Values from experiment

formula & method & Curie temperature [K] \\
\hline
Cu0.5Fe0.5Cr2S3Se (Fd-3m, polycrystal, spinel, measured at 5 kOe) & experiment & 315 \\
YCo3FeB & experiment & 635 \\
Mn4N0.75C0.25 & experiment & 850 \\
Co2HfAl & experiment & 193 \\